Experimental results

CaAl2SiO6 (C2/c, Ca-Tschermak clinopyroxene, 298 K) was studied experimentally, and its formation enthalpy equals -3298.8 kJ/mol.

As measured, Co(NO3)2(H2O)6 (monoclinic, 298 K) is found to have a formation enthalpy of -2216.3 kJ/mol.